Researchers measured NHF2 (solid) and found that its melting point is -116.4 °C.
When PuSb (Fm-3m, rocksalt, in argon at about 3 atm) is measured, the melting point is 1980 °C.
When NOHSO4 (orthorhombic) is measured, the melting point is 73 °C.
When Na2SO4(H2O)10 (Glauber's salt) is measured, the melting point is 32.4 °C.
Researchers measured Rb2S3 and found that its melting point is 210 °C.
When Ga3.7Pu (incongruent) is measured, the melting point is 475 °C.
When KICl4 (P21/c, monoclinic, in a sealed tube) is measured, the melting point is 115 °C.
Researchers measured AgInP2Se6 (congruent) and found that its melting point is 673 °C.
When Fe3P (incongruent (peritectic)) is measured, the melting point is 1166 °C.
Researchers measured La3Ga5.5Ta0.5O14 and found that its melting point is 1510 °C.
Researchers measured CrP and found that its melting point is 1359 °C.
Researchers measured Ga and found that its melting point is 30.15 °C.
Researchers measured Tc and found that its melting point is 2157 °C.
When GeH3AsH2 is measured, the melting point is -115 °C.
When Li2ZrO3 is measured, the melting point is 1615 °C.
Researchers measured TlH2PO4 (monoclinic) and found that its melting point is 165 °C.
When SrZrO3 (in air) is measured, the melting point is 2646 °C.
Researchers measured GeSb4Te7 and found that its melting point is 607 °C.
Researchers measured GdCl3 and found that its melting point is 612 °C.
When Gd2O3 is measured, the melting point is 2430 °C.
When Cs2TeCl6 (Fm-3m, K2PtCl6 type, with air excluded) is measured, the melting point is 719 °C.
When Th2Al (congruent) is measured, the melting point is 1307 °C.
When Tm2O3 (cubic) is measured, the melting point is 2341 °C.
When SrBr2 (tetragonal) is measured, the melting point is 657 °C.
Researchers measured Sb2O3 (β) and found that its melting point is 655 °C.
Researchers measured CaGdAlO4 (I4/mmm) and found that its melting point is 1750 °C.
When Rb2TeCl6 (Fm-3m, K2PtCl6 type, air and moisture excluded) is measured, the melting point is 670 °C.
Researchers measured TlSe (approximate) and found that its melting point is 338 °C.
Researchers measured Y3Al5O12 (garnet) and found that its melting point is 1940 °C.
Researchers measured CaBr2(H2O)6 (incongruent (peritectic)) and found that its melting point is 34 °C.
Researchers measured ThS (in hydrogen) and found that its melting point is 2335 °C.
Researchers measured Cs3CrF6 and found that its melting point is 1162 °C.